Experimental results

Fe79B19Ga2 (amorphous, centre of broad distribution, for B) | lab-measured | hyperfine field 27 kOe
FeI2 (for Fe) | lab-measured | hyperfine field 74 kOe
Fe3O4 (film, magnetite, lower-field sextet, laser-treated steel surface C1, for Fe, 298 K) | lab-measured | hyperfine field 454 kOe
FeF3 (for Fe, 4.2 K) | lab-measured | hyperfine field 618 kOe
LiFeCo3TeO8 (orthorhombic spinel-derived, octahedral B site, for Fe, 77 K) | lab-measured | hyperfine field 410 kOe
MnP (lower-frequency line of two, for P, 80 K) | lab-measured | hyperfine field 40 kOe
Fe3Si (Fm-3m, D0_3 (AlFe3 type), C site, for Fe, 1.4 K) | lab-measured | hyperfine field 338 kOe
Fe3(PO4)2(OH)2(H2O)6 (ferrostrunzite, Fe2+, component S5, for Fe, 22 K) | lab-measured | hyperfine field 89 kOe
Cd0.2Fe2.8O4 (Fd-3m, polycrystal, spinel, B (octahedral) site, for Fe, 298 K) | lab-measured | hyperfine field 430 kOe
Gd2FeNbO7 (powder, distorted pyrochlore, magnetic sextet, minority of three Fe sites, for Fe, 298 K) | lab-measured | hyperfine field 493 kOe
La0.5Ca0.5Mn0.99Fe0.01O3 (zero applied field, zero-field cooled, 57Fe probe on Mn site, for Fe, 4.2 K) | lab-measured | hyperfine field 498 kOe
SrFe12O19 (12k site, for Fe, 300 K) | lab-measured | hyperfine field 415 kOe
CuFeS2 (I-42d, chalcopyrite, Fe3+ site, for Fe) | lab-measured | hyperfine field 360 kOe
Fe2.25Mn0.75Si (A,C site, first of three resolved fields, for Fe, 77 K) | lab-measured | hyperfine field 158 kOe
PrSn3 (Pm-3m, Cu3Au type, seen by one third of Sn nuclei, for Sn) | lab-measured | hyperfine field 67 kOe
YbFeO3 (distorted perovskite, extrapolated to 0 K, for Fe, 0 K) | lab-measured | hyperfine field 546 kOe